Measured properties

Experiment gives Na (298 K) a resistivity of 4.63 μΩ cm.
Experiments find that Al (polycrystal, high-purity, ice point, 273 K) has a resistivity of 2.44 μΩ cm.
Experiments find that Mo (bcc, 293 K) has a resistivity of 5.21 μΩ cm.
Experiment gives Bi (zero magnetic field, in the basal plane) a resistivity of 105 μΩ cm.
Experiment gives Fe (373 K) a resistivity of 14.76 μΩ cm.
Experiments find that Sn (pure) has a resistivity of 11.49 μΩ cm.
Experiments find that Zn (hexagonal, 293 K) has a resistivity of 5.9 μΩ cm.
Experiment gives Zn (conductivity, 298 K) a resistivity of 5.92 μΩ cm.
Experiment gives Al0.989Mg0.011 (polycrystal, 99 wt% Al, 400 K) a resistivity of 4.39 μΩ cm.
Experiments find that W (Im-3m, bcc, given as electrical conductivity) has a resistivity of 5.49 μΩ cm.
Experiments find that V2O3 (R-3c, corundum, metallic phase, along c, 273 K) has a resistivity of 560 μΩ cm.
Experiments find that Pu (fcc, 673 K) has a resistivity of 102 μΩ cm.